## Ti (approximate value)
Measured results
work function: 4.3 eV

## LaB6 (film, average, hot cathode, coating on metal)
Measured results
work function: 2.7 eV

## C (graphite, pyrolytic graphite)
Measured results
work function: 4.7 eV

## Cd (polycrystal, flagged as not well substantiated)
Measured results
work function: 4.22 eV

## Cr2O3 (approximate, Cr-deficient, p-type)
Measured results
work function: 5 eV

## Ni
Measured results
work function: 5.2 eV

## Cs2O
Measured results
work function: 1.08 eV

## Rb
Measured results
work function: 2.18 eV

## Cu
Measured results
work function: 4.6 eV

## SiC (P63mc, 4H)
Measured results
work function: 4.5 eV

## TiO2
Measured results
work function: 4.2 eV

## Pt ((320) face)
Measured results
work function: 5.22 eV